Measured properties

composition & method & density [g/cm³] \\
\hline
KNH2 (298 K) & experiment & 1.64 \\
CaCO3 (powder, pigment, printed as specific gravity) & experiment & 2.7 \\